Laboratory data

- CdSe (300 K): electron mobility (experimental) 900 cm²/(V s)